formula, source, bond length [Å]
"FeSb2 (loellingite, for Sb-Sb, 298 K)", measured, 2.894
"K2AlF5 (Pbcn, K2AlF5-2, terminal F(3), for Al-F, 293 K)", measured, 1.781
"Al4K12As8 (P-1, in dimeric anions, longer bond, for Al-As)", measured, 2.44
"UCu2Si2 (I4/mmm, ThCr2Si2 type, for U-Cu)", measured, 3.189
"Ba10(ReO5)6(OH)2 (basal bond of square pyramid, for Re-O)", measured, 1.85
"Na8(AlGeO4)6(BH4)2 (P-43n, powder, sodalite, for Na-O)", measured, 2.34
"Cd (hcp, shorter of two near-neighbour distances, for Cd-Cd)", measured, 2.97
"CaB6 (three-dimensional B network, for B-B)", measured, 1.74
"SiS2 (high-pressure phase, tetrahedral metal coordination, for Si-S)", measured, 2.13
"BN (P63mc, wurtzite, for B-N)", measured, 1.575
HgSe (for Hg-Se), measured, 2.63
"La2Cu0.5Mn1.5O6 (Pnma, powder, orthorhombic perovskite, Mn(Cu)-O2 shorter, mixed Mn/Cu site, for Mn-O, 298 K)", measured, 1.9669
"Al4.8Si1.2O9.6 (Pbam, 2/1-mullite, tetrahedral T*-O1, partly occupied site, average structure, for (Al,Si)-O)", measured, 1.8169
"Tl2SnCl6 (cubic, for Sn-Cl)", measured, 2.39
"Ar (Fm-3m, fcc, cryogenic solid, for Ar-Ar)", measured, 3.84
"RbPO3 (mean of 7 distances, for Rb-O)", measured, 2.99
"Ge2Sb2Te5 (amorphous, for Ge-Te)", measured, 2.61
"(NH4)3F(MoO(O2)F4) (Pbca, within peroxo group, for O-O)", measured, 1.36
"SnF2 (α, shortest bond, first listed Sn site, for Sn-F)", measured, 2.057
"Cs2CoCl4 (Pnma, for Co-Cl)", measured, 2.26
"AgSbS2 (miargyrite, shortest, Ag(1) site, for Ag-S)", measured, 2.44
"LiF (solid compared with melt, probably near melting point, for Li-F)", measured, 2.1
"NbTe2 (CdX2 type (layered), for Nb-Te)", measured, 2.82
"UBC (UBC type (oC12), for B-C)", measured, 1.64
"(NH4)2SO4 (Pna21, ferroelectric, N(1)-H(2), low temperature, for N-H)", measured, 1.02
"Y3Al5O12 (Ia-3d, garnet, tetrahedral Al site, for Al-O)", measured, 1.754
"Dy2O3 (Ia-3, Tl2O3 type, for Dy-O)", measured, 2.25
"AlSb (deduced from lattice constant, for Al-Sb)", measured, 2.656
"CuCl2 (four short bonds of elongated octahedron, for Cu-Cl)", measured, 2.3
"ZnSe (four-coordinate structure, for Zn-Se)", measured, 2.45
"Fe0.76Yb2.16S4 (Fd-3m, spinel, quenched sample, for Fe-S)", measured, 2.37
"Bi2O3 (α, first coordination sphere of two-shell fit, for Bi-O)", measured, 2.2